## Ce
Measured results
cohesive energy: 417 kJ/mol

## Mg (enthalpy of atomization at 298 K, 298 K)
Measured results
cohesive energy: 150 kJ/mol

## As (atomisation enthalpy at 298 K, 298 K)
Measured results
cohesive energy: 302.5 kJ/mol

## W (sublimation enthalpy at 298.15 K, 298 K)
Measured results
cohesive energy: 849.4 kJ/mol

## SiC (enthalpy of atomization)
Measured results
cohesive energy: 1230 kJ/mol

## Ba (enthalpy of formation of monatomic gas at 298 K, 298 K)
Measured results
cohesive energy: 179.1 kJ/mol

## Co (standard enthalpy of atomisation, 298 K)
Measured results
cohesive energy: 425 kJ/mol

## Sn (heat of sublimation at 0 K, 0 K)
Measured results
cohesive energy: 302 kJ/mol

## EuSe (atomisation enthalpy at 298.15 K, weighted average of three measurements, 298.15 K)
Measured results
cohesive energy: 861.8 kJ/mol

## Na2SO3 (enthalpy of atomisation at 298.15 K, 298.15 K)
Measured results
cohesive energy: 2364 kJ/mol

## Sn (white, standard enthalpy of atomisation)
Measured results
cohesive energy: 301 kJ/mol

## C (enthalpy of atomisation at 298 K, 298 K)
Measured results
cohesive energy: 717 kJ/mol

## Se (atomisation enthalpy)
Measured results
cohesive energy: 227.07 kJ/mol

## Ni (atomization enthalpy at 25 C, 298 K)
Measured results
cohesive energy: 430.1 kJ/mol

## Ag (Fm-3m, fcc, sublimation enthalpy at 298 K, 298 K)
Measured results
cohesive energy: 284.9 kJ/mol

## Al2O3 (atomisation enthalpy at 25 C, from thermochemical cycle, 298 K)
Measured results
cohesive energy: 3077 kJ/mol

## Hf (heat of sublimation at 25 C, 298 K)
Measured results
cohesive energy: 611.3 kJ/mol

## Ir (enthalpy of atomisation at 298 K, not 0 K, 298 K)
Measured results
cohesive energy: 669 kJ/mol

## Al (heat of sublimation)
Measured results
cohesive energy: 319 kJ/mol

## Cr (bcc, atomization enthalpy at 298 K, 298 K)
Measured results
cohesive energy: 396.6 kJ/mol

## Na (Im-3m, bcc, sublimation enthalpy)
Measured results
cohesive energy: 108 kJ/mol

## Sb (atomisation enthalpy at 298 K from standard-state element, 298 K)
Measured results
cohesive energy: 264.4 kJ/mol

## Al (heat of sublimation at 25 C, 298 K)
Measured results
cohesive energy: 326 kJ/mol

## Ge (standard enthalpy of atomization)
Measured results
cohesive energy: 377 kJ/mol